Measured properties

compound, source, melting point [°C]
"GeTe (Fm-3m, β, NaCl type, congruent, at 50.6 at.% Te)", lab-measured, 724